Reported measurements

composition, source, Debye temperature [K]
Ti5Si3, experimental, 506
"Fe (Im-3m, α, from heat capacity below 10 K, calorimetric)", experimental, 463
"Co (lattice part of heat capacity, calorimetric)", experimental, 443
"Se (α-monoclinic, from low-temperature heat capacity, calorimetric)", experimental, 128.3
"Gd (limit T to 0 K, calorimetric)", experimental, 182
"Pt (from specific heat between half and 1.5 times theta, calorimetric)", experimental, 225
PbS, experimental, 227
"PbMo6S8 (low-temperature limit, superconducting sample, calorimetric)", experimental, 212
"Cu (diffraction, 300 K)", experimental, 307
"Ni (diffraction, 298 K)", experimental, 417
"Cu (from fit over a wider temperature range, calorimetric)", experimental, 325
"ZnS (F-43m, zinc blende, elastic)", experimental, 350
"Rh2Ga9 (Pc, Rh2Ga9 type)", experimental, 324
Si (approximate value), experimental, 640
"TlCl (Pm-3m, CsCl type, diffraction, 298 K)", experimental, 101
"LiF (Fm-3m, rock salt, elastic)", experimental, 697.4